{"formula": "TiFe (α, dilute deuterium limit, for D, 400 to 670 K)", "source": "experimental", "activation energy of diffusion [meV]": 512}